Forbidden gap
- CsNdTa₂O₇: 4.4 eV
- NdSF: 2.6 eV
- CsNdNb₂O₇: 3.64 eV
- NdSe: 0 eV